Values from experiment

In the laboratory, Dy (transition from ferromagnetic to helical order) shows a Curie temperature of 85 K.